Measured properties

By experiment, one obtains for Ce0.8Gd0.2O1.9 a unit cell of a = 5.43 Å.
By experiment, one obtains for Pb (cubic, 298 K) a unit cell of a = 4.95 Å.
By experiment, one obtains for Yb4Sn2S9 (orthorhombic) a unit cell of a = 4.06 Å, b = 15.6 Å, c = 11.28 Å.
By experiment, one obtains for Li0.33La0.557TiO3 (P4/mmm, tetragonal perovskite) a unit cell of a = 3.87 Å, c = 7.75 Å.
Measurements on PbBi4Te7 (P-3m1, GeSb4Te7 type, trigonal) yield a unit cell of a = 4.42 Å.
By experiment, one obtains for Ag2HgSnS4 (wurtzite-stannite) a unit cell of b = 7.03 Å.
By experiment, one obtains for Y2Fe17 (298 K) a unit cell of a = 8.47 Å, c = 8.31 Å.
By experiment, one obtains for Ba3Ce(PO4)3 (I-43d, powder, eulytite) a unit cell of a = 10.51 Å.